composition & method & refractive index \\
\hline
BaMgF4 (middle principal value) & experiment & 1.4604 \\
Mo (at 610 nm, 298 K) & experiment & 3.68 \\
CaF2 (at 1319 nm) & experiment & 1.4271 \\
Mg3Si2O5(OH)4 (at 589 nm, chrysotile, single value for birefringent crystal) & experiment & 1.55 \\
Al2O3 (at 700 nm, α, ruby, lightly Cr3+ doped, along c) & experiment & 1.755 \\
Zn4(OH)6SO4(H2O)5 (at 589 nm, middle principal value) & experiment & 1.565 \\
ZnO (P63mc, at 589 nm, wurtzite, higher of two principal indices) & experiment & 2.029 \\
Se (amorphous, film, at 400 nm) & experiment & 2.82 \\
K2Mg6(Al2Si6O20)F4 (at 589 nm, fluorophlogopite, middle principal value) & experiment & 1.549 \\
Rb2Co(SO4)2(H2O)6 (at 431 nm, greatest principal value) & experiment & 1.5117 \\
CdS (in the basal plane) & experiment & 2.46 \\
SrF2 (at 589 nm, 298 K) & experiment & 1.438 \\
Y2O3 (ceramic) & experiment & 1.94 \\
CdS (P63mc, at 1400 nm, wurtzite, in the basal plane) & experiment & 2.304 \\
(NH4)4Th(SO4)4(H2O)2 (greatest principal value) & experiment & 1.561 \\
(NH4)2Mg(SO4)2(H2O)6 (P21/c, at 589 nm, boussingaultite, natural crystals, greatest principal value) & experiment & 1.479 \\